- CaMnMg2(H2O)8Fe2(OH)2(PO4)4 (jahnsite): unit cell (experimental) a = 14.94 Å, b = 7.14 Å, c = 9.93 Å
- CaCO3 (R-3c, powder, calcite, precipitated at 25 C, no additive): unit cell (experimental) a = 4.995 Å, c = 17.081 Å
- SrAl2O4 (monoclinic, stuffed tridymite): unit cell (experimental) a = 5.15 Å, b = 8.836 Å, c = 8.442 Å
- ThSi2 (I41/amd, Cc (ThSi2 type)): unit cell (experimental) a = 4.107 Å
- I2: unit cell (experimental) a = 7.14 Å, b = 4.67 Å
- HfS2 (hexagonal): unit cell (experimental) a = 3.63 Å, c = 5.86 Å
- CoSe2 (Pa-3, pyrite): unit cell (experimental) a = 5.857 Å
- Ga6SnTe10 (rhombohedral): unit cell (experimental) a = 14.412 Å
- K3CoF6 (Fm-3m, cubic): unit cell (experimental) a = 8.55 Å
- K2Mo6Se6 (P63/m): unit cell (experimental) a = 9.01 Å, c = 4.5 Å
- Mg3P2 (cI80): unit cell (experimental) a = 12 Å
- BiPO4 (powder, monoclinic P21/n): unit cell (experimental) a = 6.755 Å, b = 6.942 Å, c = 6.477 Å
- CrN (film, cubic, deposited at 600 °C on steel): unit cell (experimental) a = 4.12 Å
- Cu2CdSiS4 (orthorhombic): unit cell (experimental) a = 7.609 Å
- Pr1.004Ni4.992: unit cell (experimental) a = 4.964 Å, c = 3.983 Å
- TiCo22B6 (Fm-3m, 298 K): unit cell (experimental) a = 10.532 Å
- NiCrO3 (R-3c, corundum, 298 K): unit cell (experimental) a = 4.925 Å, c = 13.504 Å
- CdI2: unit cell (experimental) a = 4.24 Å, c = 6.84 Å
- Pb9As13S28 (liveingite): unit cell (experimental) a = 8.44 Å, b = 69.119 Å, c = 7.929 Å
- MnSeO4(H2O) (powder, kieserite type): unit cell (experimental) a = 7.208 Å, b = 8.109 Å
- RhBi2 (arsenopyrite, 298 K): unit cell (experimental) b = 6.795 Å
- Na2Al2Si3O10(H2O)2 (natrolite): unit cell (experimental) a = 18.3 Å, b = 18.63 Å, c = 6.6 Å
- CaPd2P2 (I4/mmm, powder, ThCr2Si2 type): unit cell (experimental) a = 4.145 Å
- Ag2Sr3Si2S8 (cubic): unit cell (experimental) a = 14.027 Å
- HoCo3B2 (P6/mmm, 298 K): unit cell (experimental) c = 3.026 Å
- CuVO3 (R-3): unit cell (experimental) a = 12.859 Å, c = 7.186 Å
- ErNi7B3 (I41/amd, composition given as Er4Ni29B10, 298 K): unit cell (experimental) a = 7.658 Å, c = 15.58 Å
- Na2Zn3(SiO4)2 (triclinic, alpha 72.59, beta 101.70, gamma 89.11 deg): unit cell (experimental) a = 5.124 Å, b = 8.83 Å, c = 13.504 Å
- W2C (hexagonal L'3 type): unit cell (experimental) a = 2.98 Å, c = 4.71 Å
- Mn2SiO4 (tephroite): unit cell (experimental) a = 4.875 Å, b = 10.521 Å, c = 6.238 Å
- ErAl3 (Pm-3m, Cu3Au type): unit cell (experimental) a = 4.216 Å
- ThGe1.5 (distorted AlB2 type): unit cell (experimental) a = 6.989 Å, b = 8.432 Å, c = 8.136 Å